La0.8Sr0.2Fe0.8Co0.2O3 (ceramic, perovskite, in air, oxygen-deficient (3-delta), 373 to 1173 K) | experimental | linear thermal expansion coefficient 15.4 10⁻⁶/K
TiO2 (polycrystal, 100 to 1400 K) | experimental | linear thermal expansion coefficient 8.8 10⁻⁶/K
Pb | experimental | linear thermal expansion coefficient 31.2 10⁻⁶/K
Cu (100 K) | experimental | linear thermal expansion coefficient 10.46 10⁻⁶/K